Reported measurements

[experimental] BeSeO4 (298.15 K): formation enthalpy = -884.6 kJ/mol